Measured properties

formula & method & zone-centre TO phonon [cm⁻¹] \\
\hline
Ge (300 K) & experiment & 301 \\